Researchers measured TiVO3(OH) (P21/c, tivanite, 50 g load) and found that its Vickers hardness is 650 kgf/mm².